Laboratory data

## TlBr (low temperature)
Measured results
static permittivity: 35.1

## Ba3Zn0.4Co0.6NbTaO9 (ceramic, perovskite, microwave frequency, over 95.5% dense)
Measured results
static permittivity: 34.3

## AgBr
Measured results
static permittivity: 12.45

## BN (pyrolytic, microwave to millimeter-wave)
Measured results
static permittivity: 5.12

## TiO2 (P42/mnm, rutile, approximate, microwave frequency)
Measured results
static permittivity: 100

## CoNb2O6 (5 to 500 kHz, along b, 298 K)
Measured results
static permittivity: 21.4

## NiO (at 100 kHz, 298 K)
Measured results
static permittivity: 11.9

## Pb2MgWO6 (ceramic, approximate value, 298 K)
Measured results
static permittivity: 140